Experimental results

Task: give the experimental result for Hg (solid).
Answer: superconducting temperature 4.19 K

Q: What superconducting temperature has been measured for Pb2Sr2Tb0.5Ca0.5Cu3O8 (polycrystal, onset)?
A: 71 K.

Task: give the experimental result for Tl2Ba2CaCu2O8.
Answer: superconducting temperature 108 K

Task: give the experimental result for ThPt2B2C.
Answer: superconducting temperature 6 K

Task: give the experimental result for EuBa2Cu3O7 (oxygen content 7-δ).
Answer: superconducting temperature 96 K

Q: What superconducting temperature has been measured for Nb0.65Ti0.35?
A: 10.02 K.

Task: give the experimental result for HgBa2Ca2Cu3O9.
Answer: superconducting temperature 133 K

Q: What superconducting temperature has been measured for La1.85Sr0.15Cu0.975Zn0.025O4 (resistive midpoint, nominal oxygen content)?
A: 13 K.

Q: What superconducting temperature has been measured for COs2W3 (cubic)?
A: 2.9 K.

Task: give the experimental result for Sn (β (white)).
Answer: superconducting temperature 3.722 K

Q: What superconducting temperature has been measured for C6Ca (graphite intercalation compound)?
A: 11.5 K.

Q: What superconducting temperature has been measured for ThSi2 (β)?
A: 2.4 K.

Q: What superconducting temperature has been measured for CaSi2 (I41/amd, α-ThSi2 type, phase made at high pressure)?
A: 1.58 K.

Q: What superconducting temperature has been measured for Pb?
A: 7.193 K.

Task: give the experimental result for Nb2SnC.
Answer: superconducting temperature 7.8 K

Task: give the experimental result for Tl2Ba2Ca2Cu3O10 (Tl-2223, zero pressure, not optimally doped).
Answer: superconducting temperature 99.5 K

Q: What superconducting temperature has been measured for LaPt4Ge12 (filled skutterudite)?
A: 8.3 K.

Q: What superconducting temperature has been measured for YBa2Cu4O8 (Y-124, approximate)?
A: 80 K.

Q: What superconducting temperature has been measured for La1.85Sr0.15Cu0.995Ni0.005O4 (powder)?
A: 36.1 K.

Q: What superconducting temperature has been measured for KC8 (stage-1 graphite intercalation compound)?
A: 0.15 K.

Q: What superconducting temperature has been measured for B2LuOs (B2LuRu type (oP16))?
A: 2.66 K.

Task: give the experimental result for Ti (P63/mmc, α, A3).
Answer: superconducting temperature 0.4 K

Q: What superconducting temperature has been measured for Nb (wire, RRR = 750)?
A: 9.3 K.

Task: give the experimental result for PrRu4As12 (filled skutterudite, onset).
Answer: superconducting temperature 2.5 K